How wide is the gap in RbGeBr3? It's about 2.74 eV.

The valence and conduction bands of RbCl are separated by approximately 8.29 eV.